According to lab measurements, AlSb (F-43m, zincblende, 298 K) has a standard entropy of 63 J/(mol K).

In the laboratory, ThO2 (cubic, 298 K) shows a standard entropy of 65.2 J/(mol K).

According to lab measurements, Bi2Te3 (298 K) has a standard entropy of 260.9 J/(mol K).

According to lab measurements, CaAl2SiO6 (Ca-Al pyroxene, 298 K) has a standard entropy of 141.4 J/(mol K).

In the laboratory, NiP2 (298 K) shows a standard entropy of 73.3 J/(mol K).

According to lab measurements, SiC (beta, 298 K) has a standard entropy of 16.61 J/(mol K).

According to lab measurements, Tl (hcp, 298 K) has a standard entropy of 64.2 J/(mol K).

In the laboratory, CuSO4 (298 K) shows a standard entropy of 113.4 J/(mol K).

In the laboratory, AlI3 (298 K) shows a standard entropy of 196 J/(mol K).

According to lab measurements, CuBr2(H2O)4 has a standard entropy of 293.7 J/(mol K).

In the laboratory, TlF (orthorhombic, 298 K) shows a standard entropy of 96 J/(mol K).

In the laboratory, CoS0.89 (cubic, 298 K) shows a standard entropy of 51.5 J/(mol K).

In the laboratory, CdF2 (298 K) shows a standard entropy of 77.4 J/(mol K).

In the laboratory, Nb2C (β, S(298.15 K) - S(0 K), 298.15 K) shows a standard entropy of 64.2 J/(mol K).

In the laboratory, NiS (α, 298 K) shows a standard entropy of 52.93 J/(mol K).

In the laboratory, Li2O (cubic) shows a standard entropy of 38 J/(mol K).